Values from experiment

According to lab measurements, Mo (Im-3m, bcc, 298 K) has a unit cell of a = 3.146 Å.